Experimental results

Researchers measured (Rh0.05Pd0.95)0.99Fe0.01 (Fm-3m, fcc, printed per Fe atom) and found that its saturation moment per atom is 0.108 μB.
When U2Co11 is measured, the saturation moment per atom is 0.185 μB.
When TbAl1.92Ni0.08 is measured, the saturation moment per atom is 2.73 μB.
When Tb3Fe5O12 (garnet, spontaneous magnetisation at T, ferrimagnet, along [111], 208 K) is measured, the saturation moment per atom is 0.0493 μB.
When DyFe10Si2 (I4/mmm, ThMn12 type, 4.2 K) is measured, the saturation moment per atom is 0.723 μB.
When Fe3O4 (magnetite, saturation moment per formula unit, 0 K) is measured, the saturation moment per atom is 0.586 μB.
Researchers measured Zn0.9Co0.1O (printed per dopant cation) and found that its saturation moment per atom is 0.1 μB.
Researchers measured PrFeNi4 and found that its saturation moment per atom is 0.875 μB.
Researchers measured Fe3O4 (magnetite, extrapolated to 0 K, 0 K) and found that its saturation moment per atom is 0.583 μB.
When La(Fe0.846Si0.154)13 (4.2 K) is measured, the saturation moment per atom is 1.53 μB.
When Co3Nb (Fd-3m, C15) is measured, the saturation moment per atom is 0.128 μB.
Researchers measured MnCr2O4 (spinel) and found that its saturation moment per atom is 0.171 μB.
Researchers measured Fe2F5(H2O)2 (powder, spontaneous moment, low temperature) and found that its saturation moment per atom is 0.0654 μB.
When Fe2CoGa (Fm-3m, L2_1) is measured, the saturation moment per atom is 1.27 μB.
Researchers measured CrO2 (P42/mnm, rutile, extrapolated to infinite field, 77 K) and found that its saturation moment per atom is 0.667 μB.
Researchers measured MnBi (P63/mmc, NiAs type) and found that its saturation moment per atom is 1.98 μB.
Researchers measured MnSi (P213, below Curie temperature) and found that its saturation moment per atom is 0.2 μB.
When La(Co0.846Si0.154)13 (4.2 K) is measured, the saturation moment per atom is 0.896 μB.
Researchers measured Ba2Zn2Fe28O46 (X-type hexaferrite, 0 K) and found that its saturation moment per atom is 0.646 μB.
Researchers measured CeRh3B2 (approximate value) and found that its saturation moment per atom is 0.0633 μB.
Researchers measured CoFe2O4 (Fd-3m, powder, spinel, slowly cooled from 1200 °C) and found that its saturation moment per atom is 0.486 μB.
When Sr2FeReO6 (I4/m, double perovskite) is measured, the saturation moment per atom is 0.27 μB.
When Fe3O4 (room temperature marked uncertain in source, 298 K) is measured, the saturation moment per atom is 0.496 μB.
When Lu2Fe14C is measured, the saturation moment per atom is 1.62 μB.
When Fe16N2 (I4/mmm, powder, α″, 298 K) is measured, the saturation moment per atom is 2.24 μB.
When Cu2MnSn (Fm-3m, L2_1) is measured, the saturation moment per atom is 1.02 μB.
Researchers measured Ba3Cu2Fe24O41 (Z-type hexaferrite, 0 K) and found that its saturation moment per atom is 0.389 μB.
When MnSb (P63/mmc, NiAs type, extrapolated to 0 K) is measured, the saturation moment per atom is 1.75 μB.
When Y3CoFe3SiO12 (Ia-3d, garnet, extrapolated to infinite field and 0 K, 0 K) is measured, the saturation moment per atom is 0.0335 μB.
Researchers measured Cu2MnIn and found that its saturation moment per atom is 1 μB.
Researchers measured BaZnFe17O27 (W-type hexaferrite) and found that its saturation moment per atom is 0.667 μB.
When PuFe2 (Fd-3m, polycrystal, C15 Laves, approximate) is measured, the saturation moment per atom is 0.867 μB.